Measured properties

composition & method & superconducting temperature [K] \\
\hline
In0.11WO3 (hexagonal tungsten bronze, onset, approximate) & experiment & 2.8 \\
Bi2Sr2CaCu2O8 (Bi2212, lightly overdoped) & experiment & 87 \\
YBa1.8Eu0.2Cu3O7 (zero resistance, nominal composition) & experiment & 84 \\
HgBa2Ca2Cu3O8 (optimally doped) & experiment & 133 \\